Reported measurements

N2H5Cl (solid) | experimental | melting point 89 °C
K2CdI4 (incongruent) | experimental | melting point 269 °C
Mo2C (hexagonal) | experimental | melting point 2500 °C
BaBPO5 (incongruent) | experimental | melting point 1210 °C